Experiments find that H2 (solid) has a density of 0.088 g/cm³.
Experiments find that Cu1.96S (djurleite) has a density of 5.63 g/cm³.
Experiments find that CoSe (P63/mmc, NiAs type) has a density of 7.65 g/cm³.
Experiments find that NH4Al3Si3O10(OH)2 (tobelite) has a density of 2.61 g/cm³.
Experiment gives GdN (Fm-3m, NaCl type) a density of 9.105 g/cm³.
Experiments find that HfH2 (tetragonal, 298 K) has a density of 11.4 g/cm³.
Experiments find that Pb2V2O7 (P21/c, chervetite, calculated from X-ray cell) has a density of 6.38 g/cm³.
Experiments find that Zr (polycrystal, commercially pure) has a density of 6.5 g/cm³.
Experiments find that K2Mg2(SO4)3 (langbeinite, specific gravity of mineral) has a density of 2.83 g/cm³.
Experiments find that P (violet, 293 K) has a density of 2.36 g/cm³.
Experiments find that Ba1.93Ca0.46K0.07Al4.66Si11.29O32(H2O)11.83 (harmotome) has a density of 2.35 g/cm³.
Experiment gives Si3N4 (nominal value, 300 K) a density of 3.2 g/cm³.